Laboratory data

compound, source, Néel temperature [K]
"FeUO4 (Pbcn, orthorhombic Pbcn, upper transition, to non-collinear antiferromagnetic state)", measured, 55
"RuSr2GdCu2O8 (P4/mmm, polycrystal, Ru sublattice, susceptibility peak at zero dc field)", measured, 130
"Fe0.5Mn0.5 (Fm-3m, fcc)", measured, 515
"Cu2.85Zn0.15Mo2O9 (nominal 5.0% Zn, zero field, rounded specific heat peak)", measured, 4
FeMoO4 (II), measured, 45
"UIr2Ge2 (P4/nmm, high-temperature, CaBe2Ge2 type)", measured, 19
"Dy (hcp, distilled, at 0.02 T; ferromagnetic at lower temperature)", measured, 184
GdBa2Cu3O7 (rare-earth sublattice ordering), measured, 2.5
Cr1.48Fe0.52O3, measured, 210
CuCl2(H2O)2 (approximate), measured, 4
Mn(NH3)6Cl2, measured, 0.6
HoMn2Si2, measured, 453